Measured properties

When Ni74P16B7Al3 (amorphous) is measured, the Young's modulus is 86 GPa.
When B (fibre, typical value) is measured, the Young's modulus is 393 GPa.
When C (monolayer, graphene, pristine suspended membrane, in the basal plane) is measured, the Young's modulus is 1000 GPa.
When Al6Si2O13 (mullite) is measured, the Young's modulus is 222 GPa.